Values from experiment

Experiments find that Sn (along c, 373.2 K) has a thermal conductivity of 0.489 W/(cm K). Experiments find that Cd (hexagonal) has a thermal conductivity of 0.92 W/(cm K). Experiment gives Cd (500 K) a thermal conductivity of 0.92 W/(cm K). Experiment gives ZrO2 (ceramic, 8-10% porosity, slip-cast and fired, 1569.2 K) a thermal conductivity of 0.0206 W/(cm K). Experiments find that GaAs (polycrystal, 500 K) has a thermal conductivity of 0.25 W/(cm K). Experiment gives Cu (973 K) a thermal conductivity of 3.51 W/(cm K). Experiments find that LiAlSi2O6 (ceramic, β-spodumene, 10% apparent porosity, 1133.2 K) has a thermal conductivity of 0.0141 W/(cm K). Experiments find that AlSb (F-43m, zincblende, p-type, 100 K) has a thermal conductivity of 1.8 W/(cm K). Experiments find that C (Fd-3m, polycrystal, diamond, CVD film, through-thickness, 99.95% 12C enriched, 298 K) has a thermal conductivity of 26 W/(cm K). Experiments find that Si (film, LPCVD polycrystalline film) has a thermal conductivity of 0.3 W/(cm K). Experiment gives BN (F-43m, zinc blende, highest value achieved) a thermal conductivity of 7.4 W/(cm K). Experiment gives TiN (ceramic, 90% dense, nitrogen-deficient, 1455.2 K) a thermal conductivity of 0.267 W/(cm K).